formula	diffusion prefactor D0 (experimental) [cm²/s]
Pd0.96V0.04 (for T)	0.0025
Mo (Im-3m, bcc, for Mo)	0.13
Th (Im-3m, β, bcc, for N, 1723 to 1973 K)	0.0032
Si (for C, 1343 to 1673 K)	1.9
Cr0.111Fe0.259Ni0.630 (polycrystal, for Cr, 1298 to 1548 K)	1.35
Nb (Im-3m, bcc, for N)	0.009
AgI (polycrystal, α, pressed pellets, for I)	0.000441
Fe (Fm-3m, γ (fcc), limit of zero Ni content, for Ni)	0.34
Ni (for Fe, 1173 to 1523 K)	0.8
ZnSe (for Cd, 973 to 1223 K)	0.000639
VC0.87 (for V)	0.013
TiN (Fm-3m, polycrystal, rock-salt, chemical diffusion, for N, 1573 to 1873 K)	4.4
SiO2 (amorphous, fused silica, molecular oxygen diffusion, for O)	0.00028
Ti (dilute, for Fe, 1177 to 1557 K)	0.0085
Ge (apparent diffusivity, dissociative mechanism, for Ni)	0.8
Sn (for Zn, 413 to 490 K)	0.00098
Ti (α, for N, 1473 to 1723 K)	0.25
Nb (for S, 1643 to 2043 K)	2600
NaCl (for Na, 833 to 1053 K)	0.6
MgO (tracer, doped with 330 ppm Cr, pO2 1 torr, for O, 1273 to 1423 K)	4.8e-12
U (gamma, for Co, 1056 to 1262 K)	0.00035
SiO2 (amorphous, vitreous silica, for H2, 573 to 1273 K)	0.000565
Ti0.95V0.05 (polycrystal, for U, 1173 to 1673 K)	0.034
Fe (fcc, for Fe)	0.7